Values from experiment

In the laboratory, NdRh2Ge2 shows a Néel temperature of 46 K. According to lab measurements, FeCl2(H2O)4 has a Néel temperature of 1.1 K. In the laboratory, PrBa2Cu3O7 (Cu-O plane sites, for Cu) shows a Néel temperature of 270 K. According to lab measurements, NaOsO3 (Pnma, orthorhombic perovskite) has a Néel temperature of 410 K. According to lab measurements, Pt2MnAl (Fm-3m, L2_1, some L1_0 phase present) has a Néel temperature of 190 K. According to lab measurements, MnNi (+/-40 K) has a Néel temperature of 1073 K. According to lab measurements, YbAl0.6Mn0.4B4 (α, antiferromagnetic order assumed from specific-heat peak) has a Néel temperature of 9.7 K. According to lab measurements, Pu3S4 has a Néel temperature of 10 K.